Laboratory data

Experiments find that CrN (cubic, theoretical (full) density) has a density of 6.14 g/cm³.
Experiments find that CuInGeS4 (tetragonal, calculated from lattice parameters) has a density of 4.09 g/cm³.
Experiment gives Tb3Fe27.0Cr2.0H2.8 (C2/m, powder) a density of 7.984 g/cm³.
Experiments find that Gd (β, cubic) has a density of 7.8 g/cm³.
Experiment gives FeAs2 (löllingite) a density of 7.4 g/cm³.
Experiments find that Mg9Si4O16(OH)2 (clinohumite, X-ray density) has a density of 3.139 g/cm³.
Experiment gives Ti (P63/mmc, α, hexagonal close-packed, 298 K) a density of 4.51 g/cm³.
Experiments find that Ba2NaNb5O15 has a density of 5.42 g/cm³.
Experiments find that HfSiO4 (tetragonal, 298 K) has a density of 7 g/cm³.
Experiments find that NH4BF4 (Pnma, orthorhombic) has a density of 1.851 g/cm³.
Experiments find that Cu3AsS4 (enargite, natural mineral, near-ideal analysis) has a density of 4.464 g/cm³.
Experiment gives CaPd(CN)4(H2O)5 (orthorhombic) a density of 2.02 g/cm³.
Experiments find that MnV2O4 (Fd-3m, cubic spinel) has a density of 4.7 g/cm³.
Experiments find that K2Cr2O7 (α) has a density of 2.69 g/cm³.
Experiments find that CaF2 (Fm-3m, fluorite, given as specific gravity) has a density of 3.181 g/cm³.
Experiments find that Cu31S16 (P21/c, djurleite, calculated from X-ray cell) has a density of 5.749 g/cm³.
Experiment gives MnB a density of 6.32 g/cm³.
Experiments find that SeS has a density of 3.1 g/cm³.
Experiments find that Ga (293 K) has a density of 5.92 g/cm³.
Experiment gives Al7(BO3)(SiO4)3O3 (dumortierite, natural red-brown gem, from specific gravity) a density of 3.41 g/cm³.
Experiments find that Ca(NO3)2(H2O)4 (monoclinic) has a density of 1.89 g/cm³.
Experiments find that Ca0.1Sr0.6Ba0.3Fe11.9La0.1O19 (P63/mmc, ceramic, magnetoplumbite) has a density of 5.37 g/cm³.
Experiment gives Sn (solid at the melting point) a density of 7.2 g/cm³.
Experiment gives RbCr(SO4)2(H2O)12 a density of 1.95 g/cm³.
Experiments find that SiC (ceramic, hot pressed, 0% porosity) has a density of 3.2 g/cm³.
Experiment gives UO2 (uraninite) a density of 11 g/cm³.
Experiment gives Pb (face-centered cubic, 293 K) a density of 11.35 g/cm³.
Experiment gives NaCN (Fm-3m, B1) a density of 1.546 g/cm³.
Experiments find that CaMgSi2O6 (C2/c, diopside) has a density of 3.25 g/cm³.
Experiment gives CdTe (F-43m, zincblende, 4 K) a density of 5.87 g/cm³.
Experiment gives Bi2Pd (I4/mmm, β) a density of 11.87 g/cm³.
Experiment gives B (thermally formed fibers) a density of 2.3 g/cm³.